Laboratory data

GdNi0.52Ga1.48 (KHg2 type) by measurement -> unit cell a = 7.19 Å, b = 4.38 Å, c = 7.57 Å
Co (hexagonal) by measurement -> unit cell a = 2.519 Å
Mn3O4 (tetragonally deformed spinel, axes of the deformed cubic spinel cell) by measurement -> unit cell a = 8.1 Å, c = 9.4 Å
Tl1.1Ba2Ca0.9Cu2.1O7.1 (tetragonal) by measurement -> unit cell a = 3.851 Å, c = 12.728 Å
BaAl2Si2O8 (hexacelsian) by measurement -> unit cell a = 5.313 Å, c = 7.805 Å
Cr2N (ε-Cr2N, hcp Cr with ordered N, N-rich phase boundary, superstructure cell) by measurement -> unit cell a = 4.806 Å, c = 4.479 Å
Ca4Ga3As5 (tetragonal) by measurement -> unit cell a = 3.96 Å, c = 38.8 Å
ZrBr4 (primitive cubic) by measurement -> unit cell a = 10.95 Å
AlPO4 (berlinite, α-quartz type) by measurement -> unit cell a = 4.942 Å, c = 10.97 Å
SrHgGeSe4 (orthorhombic, 153 K) by measurement -> unit cell a = 10.838 Å, b = 10.746 Å, c = 6.638 Å
Ca0.5Sr0.5AlSiN3 (orthorhombic) by measurement -> unit cell c = 5.109 Å
C60 (fcc fullerite) by measurement -> unit cell a = 14.1 Å
Ba2N (R-3m, 293 K) by measurement -> unit cell a = 4.029 Å, c = 22.425 Å
Yb (Im-3m, β (bcc), 1071 to 1097 K) by measurement -> unit cell a = 4.44 Å
BaHg11 (Pm-3m, BaHg11 type) by measurement -> unit cell a = 9.587 Å
Sn (α (grey, cubic)) by measurement -> unit cell a = 6.49 Å
B (tetragonal boron-I, compact crystals) by measurement -> unit cell a = 8.77 Å, c = 5.09 Å
ErFe2H3.94 by measurement -> unit cell a = 7.826 Å
Li4GeS4 (orthorhombic) by measurement -> unit cell a = 14.107 Å
La0.9Ba0.1TiO3 (powder, GdFeO3 type) by measurement -> unit cell a = 5.599 Å, b = 5.586 Å, c = 7.895 Å
LaB6 (cubic) by measurement -> unit cell a = 4.153 Å
Co (α, hcp) by measurement -> unit cell a = 2.5 Å
Nd0.5Bi0.5MnO3 (polycrystal, orthorhombic perovskite, Pbnm setting) by measurement -> unit cell b = 5.679 Å
AlN (P63mc, powder, wurtzite, ultrafine powder, 298 K) by measurement -> unit cell a = 3.11 Å, c = 4.98 Å
PtCu (R-3m, hongshiite) by measurement -> unit cell a = 10.703 Å, c = 13.197 Å
Y3Fe4.6Si0.4O12 (Ia-3d, garnet, nominal composition, contains cation vacancies) by measurement -> unit cell a = 12.35 Å
Mg4CuAl6 (D8e, approximate composition) by measurement -> unit cell a = 14.25 Å
Ti (Im-3m, β (bcc), high-temperature phase) by measurement -> unit cell a = 3.3 Å
SrVSi2O7 (haradaite) by measurement -> unit cell a = 7.06 Å, b = 14.64 Å, c = 5.33 Å
Na3PO4(H2O)12 (P-3c1, retains small NaOH excess, up to 0.25 per formula unit) by measurement -> unit cell a = 11.89 Å, c = 12.671 Å
InTeCl (monoclinic) by measurement -> unit cell c = 7.07 Å
Fe2P (hexagonal) by measurement -> unit cell a = 5.864 Å, c = 3.46 Å